Values from experiment

LaRhO3 (perovskite, approximate value) | measured | band gap 1.6 eV
CuInS1.5Se0.5 (film, chalcopyrite, spray-pyrolysed) | measured | band gap 1.3 eV